Values from experiment

Experiment gives KH2PO4 a ferroelectric Curie temperature of 123 K.